Experiment gives Na2Mn(SO4)2(H2O)2 (powder, kröhnkite type) a monoclinic angle β of 106.1 °. Experiment gives Ca4(Si2O6)(CO3)(OH)2 (fukalite) a monoclinic angle β of 109.15 °. Experiments find that TlSb3S5 has a monoclinic angle β of 113.6 °. Experiment gives K4P4O12Te(OH)6(H2O)2 a monoclinic angle β of 99.45 °.